Experimental results

formula, source, superconducting temperature [K]
"Bi1.6Pb0.3W0.1Sr2Ca2Cu3O10 (ceramic, 2223, nominal cation composition, oxygen content not determined)", measured, 109
Pd4Se (tetragonal), measured, 0.42
HfIrSi (C37 (Co2Si type)), measured, 3.5
"Bi2Sr2CuO6 (film, transition complete, overdoped)", measured, 12